Reported measurements

- Nb0.75Zr0.25 (polycrystal, alloy wire, 200 K): resistivity (measured) 34 μΩ cm
- Au (commercially pure, 298 K): resistivity (measured) 2.35 μΩ cm